formula	bond length (measured) [Å]
ScAs (six-coordinate structure, for Sc-As)	2.74
U3Si2 (tetragonal, for U-U)	3.32